Laboratory data

compound, source, linear thermal expansion coefficient [10⁻⁶/K]
"Pb (linear, one third of volume coefficient, 600 K)", measured, 34.4
"FeF2 (P42/mnm, rutile, in the basal plane, 683 K)", measured, 28.3
ZrW2O8 (β), measured, -5
ThO2 (1273 K), measured, 9.7
"UO2 (fcc, 273 to 1773 K)", measured, 10
Cr3C2 (mean over a temperature range), measured, 10.3
HgSe (300 K), measured, 5.5
"As (in the basal plane, 279 K)", measured, 3
"Al (99.996% pure, 293 to 573 K)", measured, 25.45
Ta2O5, measured, 3.6
Sn (288 K), measured, 21.8
"Cu (Fm-3m, fcc, 293 to 473 K)", measured, 17